Experimental results

NaCl (film, at 57000 nm) by measurement -> refractive index 1.02